Mg2SiO4 (forsterite, along a) | experimental | linear thermal expansion coefficient 8.7 10⁻⁶/K
BeO (ceramic, mean up to the upper temperature) | experimental | linear thermal expansion coefficient 11.1 10⁻⁶/K
UO2 (Fm-3m, fluorite) | experimental | linear thermal expansion coefficient 11.2 10⁻⁶/K
Cu (polycrystal, commercial-purity wrought copper (Cu-ETP/Cu-FRHC), 293 to 473 K) | experimental | linear thermal expansion coefficient 17.3 10⁻⁶/K
SiO2 (amorphous, glass, 293 K) | experimental | linear thermal expansion coefficient 0.41 10⁻⁶/K
BN (ceramic, hot-pressed, parallel to pressing direction, 293 to 1273 K) | experimental | linear thermal expansion coefficient 7.5 10⁻⁶/K
Mo (>99% purity) | experimental | linear thermal expansion coefficient 4.9 10⁻⁶/K
Pt (Fm-3m, fcc, 100 K) | experimental | linear thermal expansion coefficient 6.77 10⁻⁶/K
Se (along a, 400 K) | experimental | linear thermal expansion coefficient 85 10⁻⁶/K
Al2O3 (ceramic, α, commercial sintered ceramic, 99.7% purity, 298 to 1273 K) | experimental | linear thermal expansion coefficient 7 10⁻⁶/K
Al2O3 (R-3c, sapphire, Ti-doped laser crystal) | experimental | linear thermal expansion coefficient 5 10⁻⁶/K
CeS1.4 (with 1.5 at% Nb impurity, 293 to 1273 K) | experimental | linear thermal expansion coefficient 12.4 10⁻⁶/K